{"formula": "Li (293 K)", "source": "experimental", "resistivity [μΩ cm]": 9.34}
{"formula": "Pt", "source": "experimental", "resistivity [μΩ cm]": 10.65}
{"formula": "Cu31Sn8 (298 K)", "source": "experimental", "resistivity [μΩ cm]": 49.4}
{"formula": "Pu (polycrystal, α, residual resistivity subtracted, 295 K)", "source": "experimental", "resistivity [μΩ cm]": 143}
{"formula": "UAs2 (P4/nmm, Cu2Sb type, 293 K)", "source": "experimental", "resistivity [μΩ cm]": 195}
{"formula": "Ag (273 K)", "source": "experimental", "resistivity [μΩ cm]": 1.51}
{"formula": "Mg (listed as dc conductivity, 298 K)", "source": "experimental", "resistivity [μΩ cm]": 4.46}
{"formula": "Ag (low-frequency conductivity)", "source": "experimental", "resistivity [μΩ cm]": 1.64}
{"formula": "Fe (pure, free of lattice defects, 298 K)", "source": "experimental", "resistivity [μΩ cm]": 9.71}
{"formula": "HfB2 (probably sintered sample, 298 K)", "source": "experimental", "resistivity [μΩ cm]": 10.6}
{"formula": "Cd (298 K)", "source": "experimental", "resistivity [μΩ cm]": 6.8}
{"formula": "C (P63/mmc, graphite, approximate value, along c)", "source": "experimental", "resistivity [μΩ cm]": 10000}
{"formula": "U (base-centred orthorhombic, 293 K)", "source": "experimental", "resistivity [μΩ cm]": 30}
{"formula": "Fe0.9235Si0.0765 (4 wt% Si)", "source": "experimental", "resistivity [μΩ cm]": 60}
{"formula": "Ga (residual resistivity subtracted, 295 K)", "source": "experimental", "resistivity [μΩ cm]": 14.85}
{"formula": "Ga (residual resistivity subtracted, 80 K)", "source": "experimental", "resistivity [μΩ cm]": 2.73}